Experimental results

compound, source, band gap [eV]
"Ga0.53Al0.47As (film, indirect, reflectivity, 300 K)", experimental, 1.94
Tb2GeSe5, experimental, 1.98
Y2O3, experimental, 5.9
"InAs (F-43m, zincblende, direct, 4 K)", experimental, 0.41
"InN (P63mc, film, wurtzite, strain-free value, A transition, polarized transmission and photoluminescence, 10 K)", experimental, 0.7
LaTaON2 (perovskite), experimental, 2.0
BaTiO3 (bulk), experimental, 3.4
CdO (low-temperature data where available), experimental, 0.84
"ZnSiP2 (optical measurements, 295 K)", experimental, 2.22
CuSbS2 (approximate), experimental, 1.5
SrGe2O3S2 (monoclinic), experimental, 3.73
CdSnO3 (perovskite), experimental, 3.0
Cr2O3 (mostly optical), experimental, 3.3
HNdTa2O7 (powder), experimental, 4.36
Pb9Te2O13(OH)(NO3)3 (tetragonal), experimental, 3.62
"ZnO (P63mc, wurtzite, from exciton spectra)", experimental, 3.44